Values from experiment

compound & method & superconducting temperature [K] \\
\hline
AsV3 (Pm-3n, A15 (Cr3Si type)) & experiment & 0.2 \\
Nb6Sn5 (Ti6Sn5 type, oI44) & experiment & 2.8 \\
BaFe1.8Co0.2As2 & experiment & 22 \\
Tl2CaBa2Cu2O8 (ceramic, 2122, tetragonal, sample about 80% 2122 phase) & experiment & 103 \\
YBa2Cu4O8 (124) & experiment & 81 \\
Ca0.83La0.17Fe2As1.88P0.12 (zero resistance, bulk superconductivity; onset at 48 K) & experiment & 45 \\
K0.3Fe2Se2 (ammonia removed at 200 C after ammonothermal intercalation) & experiment & 44 \\
MgB2 (film, two-step process, B precursor film annealed in Mg vapor) & experiment & 39 \\
Tl2CaBa2Cu2O8 (oxygen content nominal) & experiment & 111 \\
(PbS)1.14NbS2 (misfit layer, monolayer NbS2) & experiment & 2.475 \\
Pd7P3 & experiment & 1 \\
Bi2Sr2CaCu2O8 (Bi2212, slightly overdoped) & experiment & 85 \\
Lu0.6Ca0.4Ba1.6Sr0.4Cu3O6.5 (powder, RE-123 structure, onset of diamagnetic shielding, oxygen content approximate) & experiment & 82 \\
Zr3Sn (Pm-3n, A15, rapidly quenched; highest reported, composition may deviate from 3:1) & experiment & 0.92 \\
YBa2Cu3O6.7 & experiment & 62 \\
Eu1.85Ce0.15CuO4 (I4/mmm, T', onset, slightly oxygen deficient (O4-y)) & experiment & 13 \\
Hg0.7Cr0.3Sr2CaCu2O6.2 (polycrystal, 1212, onset, nominal starting composition, high-pressure synthesised) & experiment & 80 \\
RbHgC8 (stage 2) & experiment & 1.4 \\
F0.12K0.1Li0.02O2.88W & experiment & 1.1 \\
Tl2Ba2CaCu2O8 (approximate) & experiment & 110 \\
C0.04Re0.96 & experiment & 1.98 \\
U0.991Th0.009Be13 (polycrystal) & experiment & 0.6 \\
H0.33Nb0.67 & experiment & 7.28 \\
Nb3Ga & experiment & 20.2 \\